Laboratory data

composition, source, melting point [°C]
HfC (cubic), measured, 3900
KCo2F5, measured, 1042
WO3, measured, 1473
Mo2C (hexagonal close-packed), measured, 2615
Ca7(PO4)4F2 (apatitic), measured, 1710
B12C3 (boron carbide type), measured, 2430
Mg, measured, 648.8
ZrO2 (melts from the high-temperature cubic phase), measured, 2710
GdVO4 (Nd-doped laser crystal), measured, 1800
Ag3Ge2S5Br (incongruent), measured, 454
LiAlSi2O6 (spodumene), measured, 1410
WC (hexagonal), measured, 2870
V2O5, measured, 691
Na3Bi, measured, 840
"TiRh (Pm-3m, β, CsCl type, congruent)", measured, 1940
VC, measured, 2780
Ni3Pb2S2 (incongruent), measured, 760
"S (rhombic, rapid heating, avoiding conversion to monoclinic)", measured, 112.8
KPbBiSe3 (cubic), measured, 923
FeO, measured, 1425
Ir, measured, 2443
RbSrBr3 (congruent), measured, 596
V, measured, 1919
CuI, measured, 591